Laboratory data

[measured] B (tetragonal): unit cell = a = 8.74 Å, c = 5.08 Å
[measured] CaPr2S4 (I-43d, Th3P4 type): unit cell = a = 8.578 Å
[measured] ZrSiO4 (I41/amd, zircon): unit cell = a = 6.612 Å, c = 5.994 Å
[measured] Ni3Sn2S2 (rhombohedral): unit cell = a = 5.459 Å
[measured] KNCS (I, orthorhombic, 298 K): unit cell = a = 6.63 Å, b = 6.66 Å, c = 7.58 Å
[measured] ZrN (film, relaxed lattice parameter): unit cell = a = 4.575 Å
[measured] YbB4 (tetragonal): unit cell = a = 7.01 Å, c = 4 Å
[measured] CsFeF3 (hexagonal perovskite type): unit cell = a = 6.158 Å, c = 14.855 Å